Measured properties

composition, source, magnetic order
"Fe2O3 (R-3c, α, canted above 262 K)", experimental, antiferromagnetic
(Fe0.56Co0.44)5GeTe2, experimental, antiferromagnetic
"CsMnBr3 (P63/mmc, hexagonal, helical)", experimental, antiferromagnetic
"Na2NiAlF7 (canted, small spontaneous moment along a)", experimental, antiferromagnetic
"NiF2 (P42/mnm, rutile, canted, weak ferromagnet)", experimental, antiferromagnetic
"BiFeO3 (rhombohedrally distorted perovskite, G-type with long-period spin modulation)", experimental, antiferromagnetic
LiFe0.5Ta0.5O2F, experimental, antiferromagnetic
"NdMn2Ge1.6Si0.4 (conical ferromagnetic Mn order, Nd sublattice ferromagnetic, 6 K)", experimental, ferromagnetic
Mn3GaC (ferromagnetic above 165 K), experimental, antiferromagnetic
"YBa2Cu3O6 (stated for YBa2Cu3O6+x with x below 0.4, at low temperature)", experimental, antiferromagnetic
"LaKMnMoO6 (P222, polycrystal, orthorhombic double perovskite)", experimental, ferromagnetic
"EuNi2Ge2 (I4/mmm, ThCr2Si2 type)", experimental, antiferromagnetic
"Co0.65Zn0.35Fe2O4 (Fd-3m, ceramic, spinel)", experimental, ferrimagnetic
"Ho (moments canted from basal plane, helical above 19 K)", experimental, ferromagnetic
"Pr2Ru2O7 (Fd-3m, pyrochlore, Ru sublattice ordering)", experimental, antiferromagnetic
"Ba3NbFe3Si2O14 (P321, langasite)", experimental, antiferromagnetic
"Sm0.1Ca0.6Sr0.3MnO3 (mainly C-type, with minority G-type regions and weak ferromagnetic clusters)", experimental, antiferromagnetic
"Y0.94Ca0.06Ba2Cu3O6.02 (polycrystal, Cu spins; doped-hole spins freeze near 25 K)", experimental, antiferromagnetic
"EuTe (bulk, Heisenberg type II)", experimental, antiferromagnetic
SmAu2Si2, experimental, antiferromagnetic
N2H6FeF5 (powder), experimental, antiferromagnetic
Ba2LiOsO6 (cubic B-site ordered double perovskite), experimental, antiferromagnetic
"UAsS (P4/nmm, ZrSiS type)", experimental, ferromagnetic
"Y2Fe14BH3.6 (P42/mnm, 10 K)", experimental, ferromagnetic
"Ho (conical, helical base plane)", experimental, ferromagnetic
"CoF2 (P42/mnm, rutile)", experimental, antiferromagnetic
"CrCl3 (A-type, bilayer)", experimental, antiferromagnetic
EuGe3, experimental, antiferromagnetic
"Pd3Fe (polycrystal, atomically ordered)", experimental, ferromagnetic
"Ba6Mn4CuO15 (powder, 120 degree spin structure, seen at 1.7 K)", experimental, antiferromagnetic
FeOOH (γ), experimental, antiferromagnetic
Tb(OH)3, experimental, ferromagnetic